- ThO2 (face-centered cubic, 873 K): thermal conductivity (experimental) 0.04 W/(cm K)
- Y3Al5O12 (Nd-doped, 4.2e19 per cm3, 82 K): thermal conductivity (experimental) 0.84 W/(cm K)
- Tl (194 K): thermal conductivity (experimental) 0.531 W/(cm K)
- Ge (Fd-3m, diamond, 300 K): thermal conductivity (experimental) 0.58 W/(cm K)
- CsI (265 K): thermal conductivity (experimental) 0.0125 W/(cm K)
- Cu90Zn10 (maximum of kappa versus temperature, 60 K): thermal conductivity (experimental) 1 W/(cm K)
- Nb (at least 99.9% pure, 10 K): thermal conductivity (experimental) 2.18 W/(cm K)
- ThO2 (1473 K): thermal conductivity (experimental) 0.0318 W/(cm K)
- LiF (Fm-3m, rocksalt, 298 K): thermal conductivity (experimental) 0.176 W/(cm K)
- SiC (α, 300 K): thermal conductivity (experimental) 4 W/(cm K)
- C (Fd-3m, diamond, type I, typical value, 293 K): thermal conductivity (experimental) 9 W/(cm K)
- SiC (73 K): thermal conductivity (experimental) 50 W/(cm K)
- BeO (high purity, 300 K): thermal conductivity (experimental) 3.7 W/(cm K)
- Zn (purity at least 99.9%, 70 K): thermal conductivity (experimental) 1.48 W/(cm K)
- SiC: thermal conductivity (experimental) 4.56 W/(cm K)
- TaC (NaCl type): thermal conductivity (experimental) 0.22 W/(cm K)
- CdTe (cubic, 300 K): thermal conductivity (experimental) 0.05 W/(cm K)
- Si (high-purity, 100 K): thermal conductivity (experimental) 8.84 W/(cm K)
- NaCl (160 K): thermal conductivity (experimental) 0.136 W/(cm K)
- SiC (P63mc, 6H, Al-doped, 5e19 cm-3, in the basal plane, 300 K): thermal conductivity (experimental) 2.31 W/(cm K)
- NaCl (237 K): thermal conductivity (experimental) 0.077 W/(cm K)
- ZnO (P63mc, wurtzite, approximate value): thermal conductivity (experimental) 0.54 W/(cm K)
- Al2O3 (R-3c, sapphire, heat flow at 60 degrees to c axis, high-purity synthetic, 100 K): thermal conductivity (experimental) 4.5 W/(cm K)
- U (293 K): thermal conductivity (experimental) 0.3 W/(cm K)
- Zr (at least 99.9% pure, 10 K): thermal conductivity (experimental) 0.984 W/(cm K)
- Pb (high-purity specimen, 200 K): thermal conductivity (experimental) 0.367 W/(cm K)
- C (diamond, type I, 200 K): thermal conductivity (experimental) 14.1 W/(cm K)
- Fe3O4 (magnetite, annealed, vacancy concentration 2e17 cm-3, 118.43 K): thermal conductivity (experimental) 0.127 W/(cm K)
- C (Fd-3m, diamond, CVD): thermal conductivity (experimental) 24 W/(cm K)
- ZnSe (F-43m, zincblende, 300 K): thermal conductivity (experimental) 0.19 W/(cm K)
- C (film, diamond, earlier lower-grade heat-sink film, approximate): thermal conductivity (experimental) 14 W/(cm K)
- HgTe (lattice part, 300 K): thermal conductivity (experimental) 0.03 W/(cm K)